## SiO2 (amorphous, film, with Si, Si's edge is higher)
Experimental results
size of the valence band offset: 4.6 eV